Values from experiment

- Th (298 K): density (measured) 11 g/cm³
- InAs: density (measured) 5.7 g/cm³
- SiC (β, whisker, 298 K): density (measured) 3.2 g/cm³
- CaF2 (fluorite): density (measured) 3.2 g/cm³
- NaAlSi3O8 (P-1, albite, specific gravity of mineral): density (measured) 2.6 g/cm³
- Zn3(AsO3)2 (Pbam, reinerite): density (measured) 4.3 g/cm³
- NH4HSO3 (listed as specific gravity): density (measured) 2 g/cm³
- Pr (α, 293 K): density (measured) 6.8 g/cm³
- U: density (measured) 19 g/cm³
- BaO2(H2O)8: density (measured) 2.3 g/cm³
- TeO2: density (measured) 6 g/cm³
- CoO: density (measured) 6.5 g/cm³
- NaPF6(H2O): density (measured) 2.4 g/cm³
- Nd (P63/mmc, α, dhcp): density (measured) 7 g/cm³
- S (P21/c, β-S8 (monoclinic)): density (measured) 1.9 g/cm³
- NaCa3(UO2)(CO3)3(SO4)F(H2O)4 (dehydrated schröckingerite, hexagonal, dehydrated over H2SO4): density (measured) 2.9 g/cm³
- KMg3AlSi3O10(OH)2 (phlogopite, 298 K): density (measured) 2.8 g/cm³
- Ne (solid, at triple point, 24.55 K): density (measured) 1.4 g/cm³
- Ta2O5 (full-density reference state): density (measured) 8.2 g/cm³
- BN (β): density (measured) 3.5 g/cm³
- Cu0.706Zn0.294 (70/30 brass by weight): density (measured) 8.5 g/cm³
- U (rounded to integer): density (measured) 19 g/cm³
- CsBr (77 K): density (measured) 4.6 g/cm³
- Yb2(SO4)3(H2O)8: density (measured) 3.3 g/cm³